Q: What magnetic order has been measured for K2ReBr6 (powder, type 1 order)?
A: antiferromagnetic.

Q: What magnetic order has been measured for BiFeO3 (incommensurate cycloidal modulation)?
A: antiferromagnetic.

Task: give the experimental result for GaCMn3 (collinear, low temperature).
Answer: magnetic order antiferromagnetic

Q: What magnetic order has been measured for ZrZn2 (itinerant, at low temperatures)?
A: ferromagnetic.

Q: What magnetic order has been measured for NdFe4Sb12?
A: ferromagnetic.

Task: give the experimental result for PbFe0.5Nb0.5O3 (perovskite, with weak ferromagnetism).
Answer: magnetic order antiferromagnetic

Q: What magnetic order has been measured for Co30Fe70 (film)?
A: ferromagnetic.

Q: What magnetic order has been measured for Fe2TiO4 (ulvöspinel, weak net moment)?
A: antiferromagnetic.

Q: What magnetic order has been measured for Tb0.64Y0.36Sb?
A: antiferromagnetic.

Task: give the experimental result for Fe3Pt (fcc ordered).
Answer: magnetic order ferromagnetic

Q: What magnetic order has been measured for CeAs (Fm-3m, NaCl type, type I)?
A: antiferromagnetic.

Q: What magnetic order has been measured for Fe0.5Cu0.5 (fcc, nanocrystalline metastable alloy)?
A: ferromagnetic.

Task: give the experimental result for Fe8N (α'').
Answer: magnetic order ferromagnetic

Q: What magnetic order has been measured for MnSe (α)?
A: antiferromagnetic.

Q: What magnetic order has been measured for EuBaMn2O6 (A-site-ordered double perovskite)?
A: antiferromagnetic.

Task: give the experimental result for NH4CuCl3.
Answer: magnetic order antiferromagnetic